Reported measurements

| compound | band gap [eV], measured |
|---|---|
| SnI4(S8)2 (orthorhombic) | 2.17 |
| Cs2Ga6Ge3Se14 (trigonal) | 2.41 |
| SiC (beta) | 2.4 |
| WSe2 (indirect, bulk, p-type) | 1.2 |
| MnTe (approximate) | 1.3 |
| CuCl (γ, cubic) | 3.39 |
| AlAs (zincblende, indirect, X valley) | 2.23 |
| Si | 1.07 |
| NaNbO3 (electrospun nanofibres) | 3.4 |
| C (Fd-3m, diamond, indirect, approximate value) | 5.3 |
| Si (295 K) | 1.11 |
| AgTe (orthorhombic) | 0.73 |
| NiMoO4 | 2.2 |
| AlAs (F-43m, zincblende) | 2.3 |
| NaTaO3 (perovskite, La-doped) | 4.1 |
| Na4CdGe2S7 | 3.35 |